formula, source, quadrupole splitting [mm/s]
"Gd2Fe14B (16k2 site, for Fe, 298 K)", measured, 0.1
"Th7Co2.5Fe0.5 (for Fe, 298 K)", measured, 0.44
"Fe5Ge3 (P63/mmc, B8_2, 2d site, e2qQ/2, printed negative, for Fe, 298 K)", measured, 0.68
"Li2.99Ti2.83Fe0.13O7 (Pnma, ramsdellite, octahedral Fe(II), 19% subspectrum; electrochemically lithiated, for Fe)", measured, 2.15
"CaZrTi1.2Nb0.4Fe0.4O7 (polycrystal, zirconolite, five-coordinate Fe3+ site, for Fe, 298 K)", measured, 2.35
"FeZrO(SO4)2(H2O)8 (for Fe, 300 K)", measured, 3.08
"TbMn6Sn5.4Ga0.6 (Sn-2d site, moments along c, for Sn, 12 K)", measured, 1.55
"YBa2(Cu0.99Fe0.01)3O7 (orthorhombic, doublet B, Fe on Cu1 site; same for Fe fraction x = 0.001 to 0.01, for Fe, 293 K)", measured, 1.35
FeSO4 (for Fe), measured, 2.94
HoIr2 (for Ir), measured, 3.56
"SnF2 (for Sn, 77 K)", measured, 1.67
"ZnS (F-43m, sphalerite, 1-5% Fe impurity, doublet, for Fe, 4.2 K)", measured, 3.19
"SrFe11O19 (P63/mmc, powder, magnetoplumbite, 2b site, nominal Fe-deficient composition, for Fe, 298 K)", measured, 2.25
"Fe0.28TaS2 (ferromagnetic state, distribution of hyperfine fields, for Fe, 4.2 K)", measured, 0.85
"(Ca0.98Na0.03)(Mg0.68Al0.16Fe0.10Ti0.04)(Si1.77Al0.23)O6 (C2/c, powder, diopside, Fe3+, average of distribution, for Fe, 225 K)", measured, 0.96
"MgFeSiO4 (Pnma, powder, olivine, Fe2+ at M2, annealed at 650 C, for Fe, 573 K)", measured, 2.56
"MnTiO3 (II, dilute Fe probe, for Fe, 4.2 K)", measured, 1.9
"FeCO3 (R-3c, powder, siderite, natural mineral in iron ore, for Fe, 300 K)", measured, 1.75
"TbMn6Sn5.4Ga0.6 (Sn-2e site, moments along c, for Sn, 12 K)", measured, 0.14
"CoTiO3 (Fe probe in CoTiO3, for Fe, 298 K)", measured, 0.58
"CaTi0.50Fe0.50O2.75 (octahedral site, for Fe, 295 K)", measured, 0.66
"UTeO5 (for Te, 80 K)", measured, 6.55
"FeS2 (Pa-3, pyrite, mineral in coal, for Fe, 298 K)", measured, 0.61
"Li13Sn5 (second 2d site, for Sn, 298 K)", measured, 0.97
"Eu2BaZnO5 (powder, dilute Fe dopant at Zn site, for Fe)", measured, 0.79
"Fe3(PO4)2(H2O)8 (Fe site 1, for Fe, 295 K)", measured, 2.5
"CaZrTi1.2Nb0.4Fe0.4O7 (polycrystal, zirconolite, octahedral Fe site, for Fe, 298 K)", measured, 0.76
"KAl2(Si3Al)O10(OH)2 (muscovite, Fe2+ impurity on M2 site, for Fe, 298 K)", measured, 3
"NdFe4B4 (R1+eFe4B4 tetragonal (eta phase), approximate formula, slight rare-earth excess, for Fe, 300 K)", measured, 0.582
"Pr2Fe14B (16k2 site, for Fe, 298 K)", measured, 0.03
"KMg3FeSi3O10(OH)2 (tetraferriphlogopite, Fe3+ at T site, for Fe, 298 K)", measured, 0.5
"Fe1.80Sn0.20O3 (powder, corundum-related alpha-Fe2O3 type, both magnetic sextets, printed sign negative, for Fe, 298 K)", measured, 0.1